Reported measurements

- GaSb (intrinsic, 300 K): hole mobility (lab-measured) 0.1 m²/(V s)
- In0.53Ga0.47As (300 K): hole mobility (lab-measured) 0.05 m²/(V s)
- Ge (photoexcited holes under room-temperature background radiation, Cu-doped, donors 2.2e14, acceptors 3.0e15 cm-3, Hall, 15 K): hole mobility (lab-measured) 5.6 m²/(V s)
- Si (lattice-limited, impurity-free crystal, 300 K): hole mobility (lab-measured) 0.05 m²/(V s)
- Ge (1e+13 carriers per cm³, high purity, p-type, 77 K): hole mobility (lab-measured) 4 m²/(V s)
- InAs (zincblende, 298 K): hole mobility (lab-measured) 0.05 m²/(V s)
- Si (intrinsic, 293 K): hole mobility (lab-measured) 0.0425 m²/(V s)
- CdS (pure, 300 K): hole mobility (lab-measured) 0.005 m²/(V s)